Values from experiment

- Dy: melting point (lab-measured) 1670 K
- FeS (gamma): melting point (lab-measured) 1463 K
- CuTlSe2 (I-42d, chalcopyrite, listed for low-temperature form): melting point (lab-measured) 680 K
- Ti (approximate): melting point (lab-measured) 1944 K
- SeF6 (at 199.9 kPa): melting point (lab-measured) 238.7 K
- CoO: melting point (lab-measured) 2028 K
- TiC (Fm-3m, NaCl type): melting point (lab-measured) 3410 K
- Ce: melting point (lab-measured) 1066 K
- Mn3Al2Si3O12 (cubic): melting point (lab-measured) 1470 K
- I2: melting point (lab-measured) 386.85 K
- V2O5 (approximate): melting point (lab-measured) 923 K
- Au (approximate): melting point (lab-measured) 1339 K
- SiH4: melting point (lab-measured) 88.5 K
- CsClO3: melting point (lab-measured) 661 K
- Kr (solid): melting point (lab-measured) 116 K
- Ba(ClO4)2: melting point (lab-measured) 778.15 K